- Cu (whisker, tensile along whisker axis): Young's modulus (measured) 124 GPa
- Al2O3 (ceramic, sintered): Young's modulus (measured) 366 GPa
- Si (listed for {111} crack plane): Young's modulus (measured) 163 GPa
- Y2O3 (Ia-3, cubic): Young's modulus (measured) 173 GPa
- Al (representative value): Young's modulus (measured) 70 GPa
- Ti50Zr30Nb10Ta10 (polycrystal, bcc, nanogranular, cold rolled and annealed): Young's modulus (measured) 53 GPa
- Cu (whisker, along [100]): Young's modulus (measured) 60 GPa
- SiC (ceramic, densified with 1.65 wt% Al at 1950 C, mixed 6H/4H/15R polytypes, 298 K): Young's modulus (measured) 431 GPa
- ThO2 (ceramic, 6.95% porosity): Young's modulus (measured) 213.5 GPa
- Cu (polycrystal, annealed, 99.9% plus purity): Young's modulus (measured) 117 GPa
- Ni (fcc, derived from single-crystal elastic constants, along [100]): Young's modulus (measured) 137 GPa
- SiC (whisker, in tension along its length, 298 K): Young's modulus (measured) 483 GPa
- Cr: Young's modulus (measured) 300 GPa
- Si3N4 (ceramic, hot pressed, approximate, 298 K): Young's modulus (measured) 300 GPa
- Na2Fe5Si8O22(OH)2 (crocidolite, natural asbestos fibre, along fibre axis): Young's modulus (measured) 190 GPa
- SiO2 (amorphous, fused silica, 150 K): Young's modulus (measured) 66 GPa
- SiO2 (amorphous, substrate, approximate): Young's modulus (measured) 73 GPa
- MoS2 (film, layer made by duplex sulfurizing treatment): Young's modulus (measured) 200 GPa
- Ta (polycrystal, before oxygen loading): Young's modulus (measured) 177.5 GPa
- Ba (Im-3m, bcc): Young's modulus (measured) 12.7 GPa
- Hf (hexagonal, 298 K): Young's modulus (measured) 138 GPa
- SiC (6H, indentation on basal plane; platelets with minor 4H, 298 K): Young's modulus (measured) 470 GPa
- Ni0.802P0.198 (amorphous, film, electroless plated, at 50 nm indentation depth, 298 K): Young's modulus (measured) 130 GPa
- Si (membrane material): Young's modulus (measured) 160 GPa
- Bi2Te3 (film, c-axis oriented, granular, deposited at 300 C): Young's modulus (measured) 62.5 GPa
- Cu (along [100]): Young's modulus (measured) 68.9 GPa
- SiB6 (orthorhombic): Young's modulus (measured) 330 GPa
- Re (polycrystal, as wrought, 293 K): Young's modulus (measured) 461 GPa
- Al2O3 (ceramic, α): Young's modulus (measured) 363 GPa
- Ni (bulk pure nickel, nominal value): Young's modulus (measured) 200 GPa
- BiCuSeO (polycrystal, 298 K): Young's modulus (measured) 78.8 GPa
- Al2O3 (whiskers): Young's modulus (measured) 483 GPa